{"formula": "Th (293 to 373 K)", "source": "measured", "linear thermal expansion coefficient [10⁻⁶/K]": 11}
{"formula": "Al0.2Ga0.8PO4 (low cristobalite, orthorhombic, mean below transition to cubic phase, along b)", "source": "measured", "linear thermal expansion coefficient [10⁻⁶/K]": 20}
{"formula": "Al2O3 (ceramic, 99.5% purity)", "source": "measured", "linear thermal expansion coefficient [10⁻⁶/K]": 7.4}
{"formula": "V (298 K)", "source": "measured", "linear thermal expansion coefficient [10⁻⁶/K]": 8.4}
{"formula": "Sn (bct, 273 to 373 K)", "source": "measured", "linear thermal expansion coefficient [10⁻⁶/K]": 23}
{"formula": "Al2O3 (R-3c, ceramic, α (corundum), 99.9% alumina, 298 to 1173 K)", "source": "measured", "linear thermal expansion coefficient [10⁻⁶/K]": 7.8}
{"formula": "LiNbO3 (mean linear coefficient, 673 to 1073 K)", "source": "measured", "linear thermal expansion coefficient [10⁻⁶/K]": 12}
{"formula": "SiC (ceramic, hot isostatically pressed, 293 to 1273 K)", "source": "measured", "linear thermal expansion coefficient [10⁻⁶/K]": 4.9}
{"formula": "SiO2 (α-quartz, in the basal plane, 273 to 691 K)", "source": "measured", "linear thermal expansion coefficient [10⁻⁶/K]": 18}
{"formula": "Al2O3 (hexagonal)", "source": "measured", "linear thermal expansion coefficient [10⁻⁶/K]": 8}
{"formula": "RbH2PO4 (in the basal plane)", "source": "measured", "linear thermal expansion coefficient [10⁻⁶/K]": 19}
{"formula": "Al (99.996% pure, 293 to 373 K)", "source": "measured", "linear thermal expansion coefficient [10⁻⁶/K]": 24}